Experimental results

- PrP (Fm-3m, B1): unit cell (lab-measured) a = 5.903 Å
- NaAl11O17 (P63/mmc, β-Al2O3): unit cell (lab-measured) a = 5.59 Å, c = 22.53 Å